Measured properties

As measured, ScFe2 (P63/mmc, C14 Laves (MgZn2 type), single six-line fit, average over Fe sites, for Fe, 78 K) is found to have a hyperfine field of 197 kOe.